Laboratory data

Task: give the experimental result for Li2BeF4 (hexagonal).
Answer: melting point 732 K

Task: give the experimental result for Cd.
Answer: melting point 591 K

Q: What melting point has been measured for As (triple point, sublimes at 1 atm)?
A: 1090 K.

Task: give the experimental result for NbB2 (hexagonal).
Answer: melting point 3272 K

Task: give the experimental result for NiAl2O4 (cubic, approximate).
Answer: melting point 2300 K

Q: What melting point has been measured for P4S5?
A: 443.15 K.

Q: What melting point has been measured for Cu (film, electrodeposited)?
A: 1355 K.

Task: give the experimental result for Na2GeO3.
Answer: melting point 1333 K

Task: give the experimental result for MnAl2O4.
Answer: melting point 2123 K

Q: What melting point has been measured for PbF2 (Fm-3m, fluorite, approximate)?
A: 1128 K.

Task: give the experimental result for KAlSi2O6.
Answer: melting point 1960 K

Task: give the experimental result for Mg2Si (approximate).
Answer: melting point 1355 K

Q: What melting point has been measured for TiN?
A: 3215 K.

Task: give the experimental result for Al2O3 (bulk).
Answer: melting point 2303 K

Q: What melting point has been measured for U0.80Pu0.20O2?
A: 3073 K.

Task: give the experimental result for UO2 (approximate value).
Answer: melting point 3150 K

Q: What melting point has been measured for AsH3?
A: 159 K.

Q: What melting point has been measured for UO2 (Fm-3m, fluorite)?
A: 3100 K.

Q: What melting point has been measured for CuF2 (monoclinic)?
A: 1100 K.

Q: What melting point has been measured for Ni (fcc)?
A: 1727 K.

Task: give the experimental result for Zn4Sb3 (β, tends to decompose into ZnSb and Zn near melting).
Answer: melting point 841 K

Task: give the experimental result for Au.
Answer: melting point 1337.6 K

Q: What melting point has been measured for SrCl2 (Fm-3m, fluorite, approximate value)?
A: 1146 K.

Task: give the experimental result for BeO.
Answer: melting point 2844 K

Task: give the experimental result for SnS (β).
Answer: melting point 1153 K

Task: give the experimental result for Ba (bcc).
Answer: melting point 1003 K

Q: What melting point has been measured for B3O3F3?
A: 353 K.

Task: give the experimental result for YI3.
Answer: melting point 1237 K

Q: What melting point has been measured for NbIr (P4/mmm, CuAu type)?
A: 2200 K.

Q: What melting point has been measured for Cr1.7P (hexagonal)?
A: 1788 K.

Q: What melting point has been measured for CdI2 (β)?
A: 661 K.

Task: give the experimental result for Ta4HfC5.
Answer: melting point 4263 K